Mn0.60Fe2.40O4 (along [111], 173 K) by measurement -> saturation magnetostriction 73 10⁻⁶